Experimental results

Researchers measured TmNi2B2C (squared-up incommensurate spin density wave, for Tm, 0.4 K) and found that its ordered moment is 3.8 μB.

Researchers measured Y2Co14B (j2 site, for Co, 4.2 K) and found that its ordered moment is 1.2 μB.

Researchers measured FeSn (P6/mmm, for Fe, 4.2 K) and found that its ordered moment is 1.6 μB.

When LaMnO3 (Pnma, orthorhombic, for Mn) is measured, the ordered moment is 3.7 μB.